Experimental results

| compound | core-level binding energy [eV], experimental |
|---|---|
| YBa2Cu3O7 (orthorhombic, O 1s, bulk chain oxygen, for O) | 527.1 |
| MnTe (Te 3d5/2, for Te) | 572.7 |